By experiment, one obtains for Ni45Co5Mn36.5In13.5 (austenite (A phase), field-cooled at 12 T to retain A phase, calorimetric) a Debye temperature of 314 K.
Measurements on Ni (average over temperature range of specific-heat data, calorimetric) yield a Debye temperature of 456 K.
Measurements on MgSiO3 (enstatite, from room-temperature elastic moduli, elastic, 298 K) yield a Debye temperature of 731 K.
By experiment, one obtains for V (calorimetric) a Debye temperature of 400 K.